Experiment gives InN (P63mc, wurtzite) a cohesive energy of 3.99 eV per atom.
Experiment gives V2O5 (0 K) a cohesive energy of 5.6292 eV per atom.